| Compound | $E_g$ (eV) |
|---|---|
| CeFe2Ge2 | 0 |
| Ce3Cl(SiS4)2 | 2.77 |